Laboratory data

In the laboratory, CaHPO4(H2O)2 shows a shear modulus of 24 GPa.